Reported measurements

formula	refractive index (experimental)
NaH2AsO4(H2O) (at 671 nm, orthorhombic, middle principal value)	1.5494
InAs (F-43m, at 826.6 nm, zincblende)	3.714
LiNbO3 (at 633 nm, ferroelectric, trigonal, in the basal plane)	2.286
CsI (at 550 nm, Tl-doped scintillator)	1.8